Values from experiment

Researchers measured CrSb2 (Pnnm, marcasite/loellingite type, for Cr, 300 to 800 K) and found that its effective paramagnetic moment is 3.1 μB. When La1.6Gd0.2Sr0.2CuO4 (nominal oxygen content, slightly oxygen deficient; fitted above Tc up to room temperature, for Gd) is measured, the effective paramagnetic moment is 8 μB. Researchers measured Eu3Ni7B2 (for Eu) and found that its effective paramagnetic moment is 3.25 μB. When Cs2OsCl6 (low-spin, for Os, 300 K) is measured, the effective paramagnetic moment is 1.67 μB. Researchers measured VI2 (black, for V, 90 K) and found that its effective paramagnetic moment is 2.42 μB. Researchers measured Fe3Al2Si3O12 (Ia-3d, almandine garnet, for Fe) and found that its effective paramagnetic moment is 4.71 μB. Researchers measured Co0.0094Mg0.9906O (powder, rock-salt, high-surface-area powder outgassed at 800 C, temperature-independent term subtracted, for Co, 77 to 373 K) and found that its effective paramagnetic moment is 5.4 μB. When Pu2O3 (apparent moment at room temperature, for Pu, 298 K) is measured, the effective paramagnetic moment is 1 μB. When USb2 (for U) is measured, the effective paramagnetic moment is 3.04 μB. When KMnCl3 (for Mn, 573 K) is measured, the effective paramagnetic moment is 5.64 μB. When Tb2(SO4)3(H2O)8 (from room-temperature susceptibility, Curie law without Weiss constant, for Tb, 298 K) is measured, the effective paramagnetic moment is 9.4 μB. When NaO2 (II, per O2- ion, Curie-Weiss fit, for O) is measured, the effective paramagnetic moment is 1.79 μB. When CrBr2(NH3)2 (for Cr, 295 K) is measured, the effective paramagnetic moment is 4.33 μB. When Ni0.6Zn0.4Al2O4 (Fd-3m, spinel, quenched from 1473 K, for Ni) is measured, the effective paramagnetic moment is 3.42 μB. When K3TiF6 (for Ti) is measured, the effective paramagnetic moment is 1.7 μB. When NdPt2Si2 (for Nd) is measured, the effective paramagnetic moment is 3.55 μB. When Na5Co3F14 (powder, for Co) is measured, the effective paramagnetic moment is 4.76 μB. Researchers measured FeTaO4 (P42/mnm, for Fe) and found that its effective paramagnetic moment is 5.3 μB. Researchers measured Fe1.22Sb (P63/mmc, Ni2In type, for Fe) and found that its effective paramagnetic moment is 2.7 μB. Researchers measured NpAs2 (P4/nmm, ZrSiS type, for Np) and found that its effective paramagnetic moment is 1.88 μB. Researchers measured Cr7S8 (for Cr, 285 to 445 K) and found that its effective paramagnetic moment is 5.62 μB. When KVF3 (Pm-3m, cubic perovskite, temperature-dependent, magnetic exchange, for V, 298 K) is measured, the effective paramagnetic moment is 3.16 μB. When EuZn13 (Fm-3c, NaZn13 type, for Eu) is measured, the effective paramagnetic moment is 7.5 μB. Researchers measured U3As4 (I-43d, Th3P4 type, for U) and found that its effective paramagnetic moment is 2.94 μB.